Measured properties

## TlBr (BCC, indirect, 300 K)
Lab-measured results
band gap: 2.68 eV

## CdS (F-43m, zincblende, 298 K)
Lab-measured results
band gap: 2.46 eV

## SrCu2O2 (film, p-type)
Lab-measured results
band gap: 3.3 eV

## GaAs (bulk, 77 K)
Lab-measured results
band gap: 1.52 eV

## Ag2CdGeS4 (Pna21, orthorhombic, Pna2_1)
Lab-measured results
band gap: 2.32 eV

## ZnO (2 K)
Lab-measured results
band gap: 3.44 eV

## ZnO (P63mc, film, wurtzite, direct, critical-point fit, spectroscopic ellipsometry)
Lab-measured results
band gap: 3.36 eV

## CdS (film, direct, Cu-doped p-type)
Lab-measured results
band gap: 2.37 eV

## ZnS (F-43m, zincblende, direct, 300 K)
Lab-measured results
band gap: 3.74 eV

## CeFe4As12 (Im-3, polycrystal, filled skutterudite, from resistivity; single crystal metallic above 150 K, electrical resistivity)
Lab-measured results
band gap: 0.01 eV

## Al0.23Ga0.77N (film, direct, extrapolated from squared intensity, EELS)
Lab-measured results
band gap: 3.67 eV

## AlN (hexagonal, direct, 300 K)
Lab-measured results
band gap: 6.2 eV